{"formula": "LiNbO3 (at 436 nm, r22, unclamped)", "source": "measured", "Pockels coefficient [pm/V]": -9.1}
{"formula": "LiNbO3 (at 1150 nm, r22, unclamped)", "source": "measured", "Pockels coefficient [pm/V]": 5.7}
{"formula": "LiTaO3 (at 600 nm, r33)", "source": "measured", "Pockels coefficient [pm/V]": 35.8}
{"formula": "LiNbO3 (at 633 nm, r22 (r222), unclamped, about 10 kHz)", "source": "measured", "Pockels coefficient [pm/V]": 6.8}
{"formula": "KTa0.52Nb0.48O3 (at 514 nm, r113 (r13), 298 K)", "source": "measured", "Pockels coefficient [pm/V]": 21}
{"formula": "ZnS (at 633 nm, hexagonal 6mm, r13, clamped (high frequency))", "source": "measured", "Pockels coefficient [pm/V]": 0.9}
{"formula": "RbTiOPO4 (at 633 nm, r13)", "source": "measured", "Pockels coefficient [pm/V]": 10.9}
{"formula": "KH2PO4 (at 550 nm, r41 = r52, low frequency)", "source": "measured", "Pockels coefficient [pm/V]": 9.9}
{"formula": "BaTiO3 (at 632.8 nm, 4mm, r33, clamped)", "source": "measured", "Pockels coefficient [pm/V]": 40.6}
{"formula": "BaTiO3 (tetragonal, r13, 303 K)", "source": "measured", "Pockels coefficient [pm/V]": 8}
{"formula": "LiNbO3 (at 633 nm, r13, 298 K)", "source": "measured", "Pockels coefficient [pm/V]": 10}
{"formula": "BaTiO3 (r33)", "source": "measured", "Pockels coefficient [pm/V]": 113}
{"formula": "GaAs (at 10600 nm, cubic, point group -43m, r41)", "source": "measured", "Pockels coefficient [pm/V]": 1.51}
{"formula": "LiNbO3 (R3c, at 632.8 nm, r51, congruent composition)", "source": "measured", "Pockels coefficient [pm/V]": 32.6}
{"formula": "KNbO3 (at 632.8 nm, r333 (r33), clamped)", "source": "measured", "Pockels coefficient [pm/V]": 34.4}
{"formula": "LiTaO3 (at 3390 nm, r13, clamped)", "source": "measured", "Pockels coefficient [pm/V]": 4.5}